Experimental results

According to lab measurements, Sm (hexagonal, for Sm-Sm, 298 K) has a bond length of 3.6 Å.
According to lab measurements, AlP (F-43m, zincblende, from lattice constant, for Al-P, 298 K) has a bond length of 2.4 Å.
In the laboratory, YBa2Cu3O6.40 (P4/mmm, powder, tetragonal, Y-O2 bond, for Y-O, 296 K) shows a bond length of 2.4 Å.
In the laboratory, Rb9O2 (equatorial atoms within Rb9O2 cluster, for Rb-Rb) shows a bond length of 3.5 Å.